formula, source, density [kg/m³]
"Al (pure, 293 K)", lab-measured, 2700
"YBa2Cu3O7 (polycrystal, 298 K)", lab-measured, 6370
"H2 (solid, solid at triple point, 13.947 K)", lab-measured, 86.79
Gd (298 K), lab-measured, 7900.4
Cu (800 K), lab-measured, 8690
W (approximate), lab-measured, 19320
KCl, lab-measured, 1950
"FeCl3 (hexagonal, 298 K)", lab-measured, 2898
"Al0.95Mg0.05 (polycrystal, Al-4.5 mass% Mg alloy plate)", lab-measured, 2645
"PbF2 (Fm-3m, cubic, fluorite type (C1))", lab-measured, 7658
Ti (100 K), lab-measured, 4530
Au (100 K), lab-measured, 19460
"Dy (α hcp, 297 K)", lab-measured, 8551
Fe, lab-measured, 7820
Pt (100 K), lab-measured, 21550
"Ir (Fm-3m, fcc, 290 K)", lab-measured, 22420
"LaOOH (P21/m, monoclinic)", lab-measured, 5360
"Ge (δ, cubic, metastable, decompressed from high pressure)", lab-measured, 5846
"Po (α-Po, 298 K)", lab-measured, 9320
CaTiO3 (orthorhombic perovskite), lab-measured, 4044
Fe0.923Si0.077 (298 K), lab-measured, 7650
Zn2Dy8(SiO4)6O2 (P63/m), lab-measured, 6340
Mg(NO3)2 (approximate), lab-measured, 2300
"Ne (solid, 24 K)", lab-measured, 1444